{"formula": "Zr(SO4)2(H2O)4 (zircosulfate)", "source": "measured", "unit cell": "a = 25.92 Å, b = 11.62 Å, c = 5.532 Å"}
{"formula": "Xe2SO3F3AsF6", "source": "measured", "unit cell": "a = 11.178 Å, b = 8.718 Å, c = 11.687 Å"}
{"formula": "CaAl4O7 (monoclinic)", "source": "measured", "unit cell": "a = 12.82 Å, b = 8.84 Å, c = 5.42 Å"}
{"formula": "Au0.244Cu0.756", "source": "measured", "unit cell": "a = 3.758 Å"}